Measured properties

As measured, AgCl (rock salt, for Ag) is found to have a Frenkel pair formation energy of 1.4 eV.
As measured, Fe (α, electron irradiated, for Fe) is found to have a Frenkel pair formation energy of 6.3 eV.